Measured properties

Experiments find that Gd3Ga5O12 has a linear thermal expansion coefficient of 9.5 10⁻⁶/K. Experiment gives SiC (F-43m, cubic (β), 1773 K) a linear thermal expansion coefficient of 5.4 10⁻⁶/K. Experiment gives CeB6 (mean from 293 K to between 773 and 1073 K, 293 K) a linear thermal expansion coefficient of 7.3 10⁻⁶/K. Experiments find that W2C (hexagonal, along c, 285 to 673 K) has a linear thermal expansion coefficient of 8.1 10⁻⁶/K. Experiments find that Nb3B4 (300 to 1300 K) has a linear thermal expansion coefficient of 9.9 10⁻⁶/K. Experiments find that YBa2Cu3O7 has a linear thermal expansion coefficient of 14 10⁻⁶/K. Experiment gives Ar (fcc, varies rapidly with temperature, 40 K) a linear thermal expansion coefficient of 350 10⁻⁶/K. Experiment gives RbI (100 to 200 K) a linear thermal expansion coefficient of 37.3 10⁻⁶/K.